Reported measurements

Rb2MnCl6 (Fm-3m, powder, K2PtCl6 type) | experimental | unit cell a = 9.82 Å
Rh3Si2 (B8) | experimental | unit cell a = 3.94 Å, c = 5.047 Å
TiN0.26 (P63/mmc, disordered hexagonal, after hydrogen evacuation at 320 C) | experimental | unit cell a = 2.956 Å, c = 4.765 Å
AlN (F-43m, zincblende, metastable polytype) | experimental | unit cell a = 4.38 Å
V2C (P-3m1, Mo2C type) | experimental | unit cell a = 2.9 Å, c = 4.587 Å
PbSc0.5Nb0.5O3 (perovskite, 298 K) | experimental | unit cell a = 4.083 Å
CsBi2Ti2TaO10 (P-4) | experimental | unit cell a = 3.861 Å, c = 15.589 Å
Y2BeO4 | experimental | unit cell a = 3.532 Å, b = 9.899 Å, c = 10.4 Å